Reported measurements

By experiment, one obtains for SiC (ceramic, 298 to 673 K) a linear thermal expansion coefficient of 3.7 10⁻⁶/K.
Measurements on PbWO4 (I41/a, powder, scheelite, along c, 303 K) yield a linear thermal expansion coefficient of 19.73 10⁻⁶/K.
Measurements on Ni0.76Al0.24 (Pm-3m, L1_2, smoothed values, 500 K) yield a linear thermal expansion coefficient of 13.8 10⁻⁶/K.
By experiment, one obtains for Ag0.964Sb0.036 (well-annealed alloy, 4 wt% Sb, provisional, 500 K) a linear thermal expansion coefficient of 21.1 10⁻⁶/K.
Measurements on SiO2 (amorphous, glass, mean over range, 298 to 1273 K) yield a linear thermal expansion coefficient of 0.5 10⁻⁶/K.
By experiment, one obtains for ZnSe (300 K) a linear thermal expansion coefficient of 7.3 10⁻⁶/K.
By experiment, one obtains for SiC (ceramic, typical value) a linear thermal expansion coefficient of 3.8 10⁻⁶/K.
Measurements on YB6 (293 to 1073 K) yield a linear thermal expansion coefficient of 6.2 10⁻⁶/K.
By experiment, one obtains for Y2Mo3O12 (298 to 1200 K) a linear thermal expansion coefficient of -9.36 10⁻⁶/K.
Measurements on InN (P63mc, wurtzite, along a, 360 K) yield a linear thermal expansion coefficient of 4.2 10⁻⁶/K.
By experiment, one obtains for Ba a linear thermal expansion coefficient of 19.9 10⁻⁶/K.
Measurements on Be (P63/mmc, hcp, longitudinal direction, 373 K) yield a linear thermal expansion coefficient of 11 10⁻⁶/K.
Measurements on Al (98.8-99.6% Al, smoothed data, 273 to 773 K) yield a linear thermal expansion coefficient of 27.4 10⁻⁶/K.
By experiment, one obtains for SiC (ceramic, hot pressed, Al2O3 additive) a linear thermal expansion coefficient of 4.5 10⁻⁶/K.
By experiment, one obtains for Al (fcc) a linear thermal expansion coefficient of 24 10⁻⁶/K.
By experiment, one obtains for Al2O3 (FP fiber) a linear thermal expansion coefficient of 8.1 10⁻⁶/K.
Measurements on SiO2 (amorphous, approximate value, 273 to 1173 K) yield a linear thermal expansion coefficient of 0.5 10⁻⁶/K.
Measurements on Cu (polycrystal, annealed, 99.95% electrolytic tough pitch, 293 K) yield a linear thermal expansion coefficient of 16.8 10⁻⁶/K.
By experiment, one obtains for Bi4Ti3O12 (approximate, along a) a linear thermal expansion coefficient of 6 10⁻⁶/K.
Measurements on ZrO2 (monoclinic, 298 to 773 K) yield a linear thermal expansion coefficient of 6.53 10⁻⁶/K.
By experiment, one obtains for Ni (commercial purity, wrought, 298 to 373 K) a linear thermal expansion coefficient of 13.3 10⁻⁶/K.
By experiment, one obtains for Ti (800 K) a linear thermal expansion coefficient of 11.1 10⁻⁶/K.
Measurements on W (fibre) yield a linear thermal expansion coefficient of 4.5 10⁻⁶/K.
Measurements on Ti (P63/mmc, polycrystal, α, hcp, 293 to 573 K) yield a linear thermal expansion coefficient of 8.2 10⁻⁶/K.
Measurements on KH2PO4 (I-42d, along c) yield a linear thermal expansion coefficient of 39.2 10⁻⁶/K.
Measurements on Al (900 K) yield a linear thermal expansion coefficient of 37.4 10⁻⁶/K.
By experiment, one obtains for B4C (above 500 C) a linear thermal expansion coefficient of 6.3 10⁻⁶/K.
Measurements on LiAlSiO4 (β-eucryptite, in the basal plane) yield a linear thermal expansion coefficient of 8.21 10⁻⁶/K.
By experiment, one obtains for Cu (oxygen-free copper) a linear thermal expansion coefficient of 17.6 10⁻⁶/K.
Measurements on AgInSe2 (I-42d, powder, chalcopyrite, along a, 751 K) yield a linear thermal expansion coefficient of -4.08 10⁻⁶/K.
Measurements on CaMg0.7Al0.6Si1.7O6 (C2/c, clinopyroxene, mean from room temperature, along a*) yield a linear thermal expansion coefficient of 6.7 10⁻⁶/K.
Measurements on NbC (fcc) yield a linear thermal expansion coefficient of 6.55 10⁻⁶/K.